composition	vacancy migration energy (lab-measured) [kJ/mol]
La0.6Sr0.4FeO3 (oxygen-deficient, activation energy of vacancy diffusion, for O)	80